Laboratory data

| composition | density [g/cm³], measured |
|---|---|
| Te (hexagonal, 298 K) | 6.245 |
| Mn4Be3(SiO4)3S (helvine, calculated from X-ray cell) | 3.23 |
| Ba(Ca0.33Ta0.67)O3 (perovskite-type) | 7.265 |
| AlN | 3.24 |
| SiO2 (amorphous, film, dry thermal oxide) | 2.25 |
| Tb (Im-3m, β, body-centered cubic, 1562 K) | 7.82 |
| Yb2Zr2O7 (ceramic, fluorite, theoretical density) | 7.697 |
| Th(BH4)4 | 2.59 |
| Pu2O3 (cubic, 298 K) | 10.5 |
| SnSb | 6.94 |
| Mo (reinforcement filament or whisker, from specific gravity) | 10.2 |
| SbTa0.95Nb0.05O4 (polycrystal, stibiotantalite, natural mineral, composition from analysis, trace Bi) | 7.345 |
| Pu3Co (Cmcm, orthorhombic) | 14.76 |
| CaCO3 (aragonite, specific gravity) | 2.9 |
| (NH4)2B4O7(H2O)4 (monoclinic, given as specific gravity) | 1.58 |
| CaCO3 (calcite, synthetic) | 2.7 |
| Ca3Al2Si3O12 (grossular, specific gravity of natural mineral) | 3.6 |
| Os (293 K) | 22.71 |
| LiAl5O8 (Fd-3m, ζ (cubic)) | 3.61 |
| Tl2LaBr5 (5% Ce-doped) | 5.9 |
| (NH4)2Zn(SO4)2(H2O)6 (P21/c) | 1.931 |
| (Mg0.93Fe0.07)2SiO4 (forsterite) | 3.276 |
| TaB2 (hexagonal) | 12.54 |
| (NPF2)4 (P21/c, monoclinic, high-temperature form) | 2.22 |
| Bi (R-3m, rhombohedral) | 9.8 |
| Sn (diamond) | 5.771 |
| CrPO4(H2O)6 (triclinic, 287 K) | 2.121 |
| MoB (X-ray density from lattice constants) | 8.77 |
| Mg (initial density of shock samples) | 1.74 |
| W (Im-3m, bcc, wire) | 19.3 |
| HgBr2 (rhombic, 298 K) | 6.109 |
| Be (fibre) | 1.83 |